Experimental results

formula	band gap (measured) [eV]
GeSe2	2.5
CoSb3 (Im-3, skutterudite, approximate value)	0.2